Experiment gives Zn4Si2O7(OH)2(H2O) (hemimorphite, near a-c plane; along = direction cosines, along [-0.092,0.027,-0.995], 298 K) a longitudinal speed of sound of 5859 m/s.

Experiment gives Al (Fm-3m, fcc, 293 K) a longitudinal speed of sound of 6360 m/s.